When KFe(SO4)2(H2O) (krausite) is measured, the density is 2.85 g/cm³.
Researchers measured CsBr and found that its density is 4.4 g/cm³.
When NaCa2Fe5Al2Si6O22(OH)2 (C2/m, hastingsite) is measured, the density is 3.5 g/cm³.
When AlNa(SO4)2(H2O)12 (Pa-3, 298 K) is measured, the density is 1.67 g/cm³.
When Mg3Sb2 (298 K) is measured, the density is 4.088 g/cm³.
Researchers measured LiIO3 (α, hexagonal) and found that its density is 4.49 g/cm³.
Researchers measured Al(OH)3 (powder) and found that its density is 2.34 g/cm³.
When UB4 (tetragonal) is measured, the density is 9.32 g/cm³.
Researchers measured SeOBr2 (P21, monoclinic) and found that its density is 3.5 g/cm³.
Researchers measured Zn5(CO3)2(OH)6 (hydrozincite) and found that its density is 3.7 g/cm³.
Researchers measured Mn5Al4Si5O21(H2O)3 (sursassite, calculated from unit cell) and found that its density is 3.194 g/cm³.
When CaSb4O4(SO4)2(OH)2(H2O)2 (peretaite) is measured, the density is 3.8 g/cm³.
When BaTiO3 is measured, the density is 5.9 g/cm³.
When Ca3Al2O6 (298 K) is measured, the density is 3.029 g/cm³.
When Mn5(SiO4)2(OH)2 (P21/c, alleghanyite, X-ray density) is measured, the density is 3.99 g/cm³.
When RbBr (Fm-3m, NaCl structure, 295 K) is measured, the density is 3.351 g/cm³.
Researchers measured NbCl5 (298 K) and found that its density is 2.75 g/cm³.
When Nb (bcc, 298 K) is measured, the density is 8.55 g/cm³.
When MnSe is measured, the density is 5.45 g/cm³.
Researchers measured La3Ga5.5Ta0.5O14 (langasite type) and found that its density is 6.15 g/cm³.
When MgAl2O4 (spinel, natural) is measured, the density is 3.6 g/cm³.
When Th2N3 is measured, the density is 10.51 g/cm³.
When NbCoSn (F-43m, polycrystal, half-Heusler, 99.86% dense, spark plasma sintered) is measured, the density is 8.51 g/cm³.
When CaSO4 (Cmcm, anhydrite, from specific gravity) is measured, the density is 3 g/cm³.
Researchers measured B50Ti1.87 (P42/nnm, I-tetragonal boron type) and found that its density is 2.645 g/cm³.
Researchers measured SrHPO4 (orthorhombic, 288 K) and found that its density is 3.544 g/cm³.
Researchers measured MnAl2O4 (Fd-3m, spinel, calculated from cell) and found that its density is 4.077 g/cm³.
When K6Si2Te6 (monoclinic, directly measured) is measured, the density is 3.36 g/cm³.
Researchers measured Eu2O3 (cubic, theoretical density) and found that its density is 7.3 g/cm³.
When B10.4C is measured, the density is 2.465 g/cm³.
Researchers measured ZnO2 (cubic, X-ray density, Z = 4) and found that its density is 5.6 g/cm³.
Researchers measured Ba(Gd0.5Ta0.5)O3 (perovskite-type) and found that its density is 7.676 g/cm³.